[lab-measured] Bi2ZnB2O7 (d33): second-harmonic coefficient = 1.015 pm/V